## Ag2S (Im-3m, argentite)
Measured results
density: 7.1 g/cm³

## NH4Br (solid, cubic, 298 K)
Measured results
density: 2.429 g/cm³

## BaPt(CN)4(H2O)4
Measured results
density: 3.05 g/cm³

## KNbO3 (distorted perovskite)
Measured results
density: 4.62 g/cm³

## KAlSi3O8 (adularia, specific gravity of mineral)
Measured results
density: 2.6 g/cm³

## BaCl2(H2O)2
Measured results
density: 3.06 g/cm³

## In(BP2O8)(H2O)0.8 (hexagonal, calculated from X-ray cell)
Measured results
density: 2.6 g/cm³

## Se (amorphous)
Measured results
density: 4.29 g/cm³